| composition | density [g/cm³], lab-measured |
|---|---|
| CaMg(CO3)2 (R-3, dolomite) | 2.8 |
| CsCdGdTe3 (orthorhombic, X-ray density) | 5.829 |